[lab-measured] NaCl (Fm-3m, halite, 298 K): standard entropy = 72 J/(mol K)
[lab-measured] In (298 K): standard entropy = 58 J/(mol K)